{"formula": "KCl (at 2500 nm)", "source": "experimental", "refractive index": 1.5}
{"formula": "As8Se92 (amorphous, at 5000 nm)", "source": "experimental", "refractive index": 2.5}
{"formula": "BaO (at 590 nm, thin-film databook value)", "source": "experimental", "refractive index": 2}
{"formula": "Co(NH3)4(NO2)2NO3 (trans isomer, least principal value)", "source": "experimental", "refractive index": 1.6}
{"formula": "Ba2NaNb5O15 (at 633 nm, orthorhombic tungsten bronze, middle principal value, 298 K)", "source": "experimental", "refractive index": 2.3}
{"formula": "BeAl2O4 (alexandrite, 0.04-0.12 at.% Cr-doped, along c, 298 K)", "source": "experimental", "refractive index": 1.7}
{"formula": "P2O5 (at 589 nm, orthorhombic, metastable phase, middle principal value)", "source": "experimental", "refractive index": 1.6}
{"formula": "TbOF (at 589 nm)", "source": "experimental", "refractive index": 1.8}
{"formula": "MgSO4(H2O)5 (at 589 nm, pentahydrite, synthetic, middle principal value)", "source": "experimental", "refractive index": 1.5}
{"formula": "H2O (at 623.4 nm, ice, relative to vacuum, along c, 270 K)", "source": "experimental", "refractive index": 1.3}
{"formula": "MgSO4 (Cmcm, at 589 nm, orthorhombic, single value)", "source": "experimental", "refractive index": 1.6}
{"formula": "MgAl2O4 (at 4000 nm, spinel, 295 K)", "source": "experimental", "refractive index": 1.6}